Measured properties

CuCl (at 10600 nm, r41, unclamped (low frequency)) by measurement -> Pockels coefficient 3.2 pm/V
ZnO (at 630 nm, hexagonal (6mm), r13, clamped, magnitude, sign opposite to r33) by measurement -> Pockels coefficient 1.4 pm/V
LiTaO3 (r51, unclamped) by measurement -> Pockels coefficient 15 pm/V
PbTiO3 (at 633 nm, tetragonal 4mm, r33, clamped (high frequency)) by measurement -> Pockels coefficient 5.9 pm/V
LiTaO3 (at 630 nm, r33) by measurement -> Pockels coefficient 30.4 pm/V
LiNbO3 (at 1064 nm, r22) by measurement -> Pockels coefficient 5.61 pm/V
CdS (at 633 nm, wurtzite, r13, clamped) by measurement -> Pockels coefficient 1.1 pm/V
ZnS (at 400 nm, r41, unclamped) by measurement -> Pockels coefficient 1.2 pm/V
LiNbO3 (at 632.8 nm, r13, unclamped, congruent Li/Nb=0.972) by measurement -> Pockels coefficient 10.1 pm/V
CdS (at 589 nm, hexagonal 6mm, effective rc, unclamped) by measurement -> Pockels coefficient 4 pm/V
LiNbO3 (R3c, r33) by measurement -> Pockels coefficient 32 pm/V
NH4H2PO4 (paraelectric, point group -42m, r63, unclamped) by measurement -> Pockels coefficient -8.5 pm/V
BaSr3Nb8O24 (at 630 nm, r13, 298 K) by measurement -> Pockels coefficient 67 pm/V
Pb5Ge3O11 (r22, unclamped) by measurement -> Pockels coefficient 2 pm/V
LiTaO3 (rhombohedral, 3m, r33, clamped) by measurement -> Pockels coefficient 35.8 pm/V
LiNbO3 (at 633 nm, trigonal (3m), r13, clamped) by measurement -> Pockels coefficient 8.6 pm/V